Reported measurements

| compound | unit cell, experimental |
|---|---|
| FeOOH (γ) | a = 3.877 Å |
| BeP2 (I41/amd, tetragonal substructure cell of disordered stacking structure) | a = 3.546 Å, c = 15.01 Å |